Laboratory data

Experiment gives Gd (hexagonal, 298 K) a density of 7.898 g/cm³.
Experiments find that Mn (293 K) has a density of 7.472 g/cm³.
Experiment gives K2Cu(SO4)2(H2O)6 (P21/c, cyanochroite) a density of 2.224 g/cm³.
Experiments find that TaN0.43 (P-31m, powder, β-Ta2N, calculated from lattice constants) has a density of 15.65 g/cm³.
Experiments find that U(BH4)4 has a density of 2.67 g/cm³.
Experiment gives B2O3 (amorphous, vitreous, nearly anhydrous, 20 ppm water) a density of 1.829 g/cm³.
Experiments find that Rb (Im-3m, bcc, 273 K) has a density of 1.525 g/cm³.
Experiment gives VSi2 (300 K) a density of 4.6 g/cm³.
Experiment gives AlN (ceramic, hot isostatically pressed) a density of 3.26 g/cm³.
Experiment gives Te (metallic, 293 K) a density of 6.25 g/cm³.
Experiment gives CoSO4 (Cmcm, powder, low-temperature orthorhombic, NiSO4 type, 298 K) a density of 3.87 g/cm³.
Experiments find that FeAl2O4 (spinel, 298 K) has a density of 4.27 g/cm³.